| formula | band gap [eV], experimental |
|---|---|
| CuInSe2 (chalcopyrite, approximate value) | 1.0 |
| AlP (indirect, 300 K) | 2.49 |
| CdS | 2.37 |
| Cu2ZnSnSe4 (I-4, direct) | 1.0 |
| PbBi4Se7 | 0.12 |
| CdS (bulk) | 2.5 |
| Zn2SiO4 (willemite) | 5.4 |
| KYGeS4 (monoclinic) | 3.15 |